Measured properties

formula & method & linear thermal expansion coefficient [10⁻⁶/K] \\
\hline
Ba2Si3O8 & experiment & 12.6 \\
KNiF3 (cubic, from smoothed lattice parameters, 295.6 K) & experiment & 18.1 \\
ThO2 (Fm-3m, ceramic, fluorite, 96% dense, 298 to 1123 K) & experiment & 9.04 \\
Zr2O(PO4)2 (ceramic, β, 373 to 1473 K) & experiment & 3.26 \\
CrB2 (P6/mmm, AlB2 type, mean, range uncertain, probably 0-600 C) & experiment & 11 \\
W (Im-3m, bcc, 273 to 1273 K) & experiment & 4.98 \\
Be (hcp) & experiment & 12.4 \\
Mg (mean, from total elongation 0-100 °C, 273 to 373 K) & experiment & 26 \\
NaF (Fm-3m, NaCl type) & experiment & 32 \\
Ce (500 K) & experiment & 6.4 \\
TiC0.72 (298 to 1273 K) & experiment & 8.45 \\
Cs2CuCl4 (along c, 275 K) & experiment & 56.1 \\
K2SO4 (H1_6 type, along c) & experiment & 36 \\
CaF2 (Fm-3m, fluorite, 313 K) & experiment & 19.12 \\
YBa2Cu3O7 (orthorhombic, along c) & experiment & 19 \\
BeAl2O4 (Pnma, chrysoberyl, principal axis 3) & experiment & 5.2 \\
Al (moderate temperatures, up to 400 F) & experiment & 25.2 \\
Al2O3 (R-3c, sapphire, 80 K) & experiment & 0.8437 \\
ThO2 (ceramic, 1120 to 1680 K) & experiment & 11.07 \\
Si (298 to 673 K) & experiment & 3.5 \\
Os (mean over crystal directions, 323 K) & experiment & 4.6 \\
LiF (1073 K) & experiment & 73.5 \\
Ru (273 to 373 K) & experiment & 7 \\
MgTi1.6Zr0.4O5 (pseudobrookite, Cmcm setting, along a, 293 to 793 K) & experiment & 2.1 \\
Mg2Si2O6 (clinoenstatite, mean from room temperature, along c) & experiment & 11.5 \\
TaSi2 (593 to 1343 K) & experiment & 10.7 \\
SiO2 (β quartz, mean from 25 C, includes α-β transition, 298 to 1273 K) & experiment & 14.58 \\
NaCl (cubic, 298 K) & experiment & 39.2 \\
C (P63/mmc, graphite, in the basal plane, 298 K) & experiment & -0.5 \\
U (α, orthorhombic, along c, 298 to 923 K) & experiment & 34.2 \\
ZrSiO4 (ceramic, zircon) & experiment & 4.8 \\
Mn3Zn0.5Ge0.5N (antiferromagnetic phase, 350 to 530 K) & experiment & 3.07 \\